In the laboratory, Pd (polycrystal, 289 to 373 K) shows a linear thermal expansion coefficient of 12.4 10⁻⁶/K.